{"formula": "Bi2S2.91Cl0.09 (polycrystal, 298 K)", "source": "lab-measured", "Young's modulus [GPa]": 43.6}